Values from experiment

| formula | Poisson's ratio, measured |
|---|---|
| Ti3GeC2 | 0.19 |
| Ba8Au6Ge40 (298 K) | 0.26 |
| Ti (P63/mmc, alpha, hcp, commercially pure) | 0.33 |
| Se (amorphous, 298 K) | 0.331 |
| LiYF4 (I41/a, scheelite, Nd-doped laser crystal) | 0.33 |
| Ag (bulk) | 0.38 |
| SrO (Fm-3m, rock salt, Hill average from single-crystal constants, 298 K) | 0.226 |
| Sn | 0.33 |
| AlN (ceramic) | 0.238 |
| CaO (isotropic average from elastic moduli, 1200 K) | 0.221 |
| C60 (3D-polymerized fullerite, ultrahard, quenched after synthesis at 13 GPa and 1770 K) | 0.36 |
| ZrSiO4 (298 K) | 0.25 |